Reported measurements

## Kr (Fm-3m, fcc, very low temperature, for Kr-Kr)
Measured results
bond length: 4.01 Å

## Zr80Pt20 (icosahedral quasicrystal, for Pt-Pt)
Measured results
bond length: 3.28 Å

## C (Fd-3m, diamond, for C-C, 298 K)
Measured results
bond length: 1.544 Å

## Li2BeSiO4 (C2221, γ, mean, quenched from 1100 C, for Si-O)
Measured results
bond length: 1.635 Å

## Al2Si4O10(OH)2 (pyrophyllite, mean octahedral distance, for Al-O)
Measured results
bond length: 1.91 Å

## Gd (P63/mmc, A3 (hcp), for Gd-Gd, 298 K)
Measured results
bond length: 3.575 Å

## CaBe0.75Si1.25 (P6/mmm, AlB2 type, mixed Be/X site, for Be-Si)
Measured results
bond length: 2.27 Å

## (H(H2O)2)2Tc8Br14 (P21/c, shortest Tc-Tc, multiple bond, for Tc-Tc)
Measured results
bond length: 2.152 Å

## UAlCo (P-62m, Fe2P type, for U-U)
Measured results
bond length: 3.53 Å

## FeO (Fm-3m, rock-salt, for Fe-O)
Measured results
bond length: 2.16 Å

## PdF2 (P42/mnm, rutile, four of six neighbours; other two at 2.171 A, for Pd-F)
Measured results
bond length: 2.155 Å

## YBa2Cu3O6.66 (Pmmm, powder, orthorhombic, Cu2-O2 in-plane bond, for Cu-O, 296 K)
Measured results
bond length: 1.933 Å

## K2NaPdF6 (I4/mmm, tetragonal, two long bonds of elongated octahedron, for Pd-F)
Measured results
bond length: 2.14 Å

## TiS (P63/mmc, NiAs type, for Ti-S)
Measured results
bond length: 2.49 Å

## Mg (to 6 neighbours in adjacent layers, for Mg-Mg, 298 K)
Measured results
bond length: 3.197 Å

## PbWO4 (I41/a, scheelite, mean distance in tetrahedron, for W-O)
Measured results
bond length: 1.804 Å